Reported measurements

PbTe (2.7e+17 carriers per cm³, n-type, Ag-doped, Hall, 77 K) was studied experimentally, and its electron mobility equals 8000 cm²/(V s). As measured, Si (300 K) is found to have an electron mobility of 1350 cm²/(V s). GaAs (very pure material, approximate, Gamma minimum) was studied experimentally, and its electron mobility equals 8000 cm²/(V s). As measured, Se (α-monoclinic, microscopic mobility, lattice controlled, 298 K) is found to have an electron mobility of 2 cm²/(V s). As measured, Mg2Si0.6Sn0.4 (1.8e+20 carriers per cm³, n-type, Sb-doped (y = 0.01), 298 K) is found to have an electron mobility of 49 cm²/(V s). As measured, PbTe (1e+17 carriers per cm³, n-type, highest value observed, 4 K) is found to have an electron mobility of 3000000 cm²/(V s). NbO2 (low-temperature phase (distorted rutile), in the basal plane, Hall, 300 K) was studied experimentally, and its electron mobility equals 0.4 cm²/(V s). AgBr (photoelectrons) was studied experimentally, and its electron mobility equals 49.5 cm²/(V s). As measured, Hg0.82Cd0.18Te (1e+15 carriers per cm³, n-type, low temperature, approximate) is found to have an electron mobility of 300000 cm²/(V s). As measured, Ga2O3 (C2/m, film, 3.2e+15 carriers per cm³, β, Si-doped homoepitaxial (001) layer, Hall, 298 K) is found to have an electron mobility of 149 cm²/(V s). Si (doping 1e14 to 1e15 cm-3, 300 K) was studied experimentally, and its electron mobility equals 1400 cm²/(V s). As measured, VO2 (oxygen-deficient VO2-y, nearly independent of y, Hall) is found to have an electron mobility of 0.4 cm²/(V s).